Experimental results

## CuI (for Cu, 723 K)
Lab-measured results
activation energy of ionic conduction: 3.7 kcal/mol

## KAl11O17 (P63/mmc, beta alumina, for K, 203 to 1093 K)
Lab-measured results
activation energy of ionic conduction: 6.67 kcal/mol

## RbAg4I5 (for Ag)
Lab-measured results
activation energy of ionic conduction: 1.7 kcal/mol

## NaAl11O17 (beta-alumina, from log(T/resistivity) vs 1/T, for Na)
Lab-measured results
activation energy of ionic conduction: 3.8 kcal/mol

## LiAl11O17 (β-alumina, high-temperature region, for Li, in the basal plane)
Lab-measured results
activation energy of ionic conduction: 8.54 kcal/mol

## Ag3SBr (for Ag)
Lab-measured results
activation energy of ionic conduction: 5.5 kcal/mol

## (NH4)2SO4 (for H, along b)
Lab-measured results
activation energy of ionic conduction: 17.5 kcal/mol

## NH4H2PO4 (for H, 303 to 358 K)
Lab-measured results
activation energy of ionic conduction: 14.4 kcal/mol

## LiAl11O17 (P63/mmc, beta alumina, low-temperature region, from fit of conductivity times T, for Li, 173 to 453 K)
Lab-measured results
activation energy of ionic conduction: 4.3 kcal/mol

## Ag2HgI4 (tetragonal, for Ag)
Lab-measured results
activation energy of ionic conduction: 16 kcal/mol